Some typical values of the band gap are 1.21 eV for thallium indium selenide, 2.0 eV for Tl2Ge2Se5, 0 eV for AuTl2 and 2.2 eV for thallium indium sulfide.